- CaCO3 (aragonite, 298 K): elastic constant C55 (lab-measured) 25.64 GPa
- Al2SiO4F2 (topaz, 298 K): elastic constant C55 (lab-measured) 132 GPa
- MgSiO3 (perovskite): elastic constant C55 (lab-measured) 182 GPa
- BaSO4 (barite, 298 K): elastic constant C55 (lab-measured) 29 GPa
- CaB2Si2O8 (danburite, 298 K): elastic constant C55 (lab-measured) 59.8 GPa
- Fe2SiO4 (fayalite (olivine), adiabatic, recommended from several dynamic techniques, 298 K): elastic constant C55 (lab-measured) 46.5 GPa
- CdS (298 K): elastic constant C55 (lab-measured) 15.33 GPa
- SrCO3 (strontianite (aragonite type), 298 K): elastic constant C55 (lab-measured) 28 GPa
- Ga (α-Ga): elastic constant C55 (lab-measured) 41.8 GPa
- Ga2O3 (β, 298 K): elastic constant C55 (lab-measured) 91 GPa
- MgSiO3 (enstatite (orthorhombic pyroxene), 298 K): elastic constant C55 (lab-measured) 75.9 GPa
- Mg1.854Fe0.144SiO4 (olivine): elastic constant C55 (lab-measured) 78.7 GPa
- KY(WO4)2 (dielectric axes frame, X=Nm, Y=Ng, Z=Np): elastic constant C55 (lab-measured) 41.8 GPa
- LiAlSi2O6 (spodumene, 298 K): elastic constant C55 (lab-measured) 62.8 GPa
- SiO2 (quartz, 298 K): elastic constant C55 (lab-measured) 58.65 GPa
- Na0.76Ca0.24Al1.24Si2.76O8 (plagioclase, natural An24, finely twinned, treated as monoclinic, X=a Y=b Z=c*): elastic constant C55 (lab-measured) 31.2 GPa
- MgSiO3 (enstatite, 298 K): elastic constant C55 (lab-measured) 76 GPa
- CaCO3 (aragonite, 298 K): elastic constant C55 (lab-measured) 25.64 GPa
- Ba2NaNb5O15 (constant electric field): elastic constant C55 (lab-measured) 66 GPa
- MgSiO3 (enstatite (orthorhombic pyroxene), 298 K): elastic constant C55 (lab-measured) 75.9 GPa
- Gd2(MoO4)3: elastic constant C55 (lab-measured) 25.8 GPa
- Ba2NaNb5O15 (orthorhombic): elastic constant C55 (lab-measured) 66 GPa
- BaSO4 (barite, 298 K): elastic constant C55 (lab-measured) 27.9 GPa
- U (orthorhombic, 298 K): elastic constant C55 (lab-measured) 73.4 GPa
- CaSO4(H2O)2 (gypsum, 298 K): elastic constant C55 (lab-measured) 32.4 GPa
- CaSO4 (anhydrite): elastic constant C55 (lab-measured) 26.5 GPa
- Mg0.8Fe0.2SiO3 (orthorhombic pyroxene, 298 K): elastic constant C55 (lab-measured) 75.5 GPa
- KNbO3: elastic constant C55 (lab-measured) 25 GPa
- (NH4)2SO4 (293 K): elastic constant C55 (lab-measured) 7.17 GPa
- Na0.91Ca0.09Al1.09Si2.91O8 (plagioclase, natural An9, finely twinned, treated as monoclinic, X=a Y=b Z=c*): elastic constant C55 (lab-measured) 30.3 GPa
- (NH4)2SO4 (orthorhombic, 293 K): elastic constant C55 (lab-measured) 7.17 GPa
- ScAlO3 (orthorhombic perovskite, orthorhombic axes, Pbnm setting): elastic constant C55 (lab-measured) 129 GPa